Gap
- CdS (wurtzite): 2.42 eV
- cadmium silicon arsenide: 1.55 eV
- CsCdYSe3: 2.54 eV
- cadmium thiogermanate (Cd4GeS6): 2.52 eV